Laboratory data

formula	thermal conductivity (experimental) [W/(m K)]
Cu (natural crystal, 83.15 K)	594
Pt (1273 K)	87.9
InSb (1e+16 carriers per cm³, p-type, 373 K)	12
Al (473 K)	224
IrSb3 (skutterudite, lattice part, 298 K)	16
Tl2GeTe5 (I4/mcm, tetragonal, 298 K)	0.5
CaCO3 (R-3c, calcite, in the basal plane, 373 K)	3.56
Nb (bcc, 293 K)	52.5